Measurements on Bi (293 to 373 K) yield a linear thermal expansion coefficient of 15.3 10⁻⁶/K.
Measurements on Co (273 to 373 K) yield a linear thermal expansion coefficient of 12.7 10⁻⁶/K.
By experiment, one obtains for Gd3Sc2Ga3O12 (Ia-3d, garnet, 298 K) a linear thermal expansion coefficient of 7.3 10⁻⁶/K.
Measurements on YAlO3 (Nd-doped laser crystal, along a) yield a linear thermal expansion coefficient of 4.2 10⁻⁶/K.
By experiment, one obtains for Mn (α, 300 K) a linear thermal expansion coefficient of 22.8 10⁻⁶/K.
Measurements on Ba (400 K) yield a linear thermal expansion coefficient of 21 10⁻⁶/K.
Measurements on AlPO4 (AlPO-34, CHA-type, along a, 110 to 460 K) yield a linear thermal expansion coefficient of -9.27 10⁻⁶/K.
Measurements on La (273 to 373 K) yield a linear thermal expansion coefficient of 4.9 10⁻⁶/K.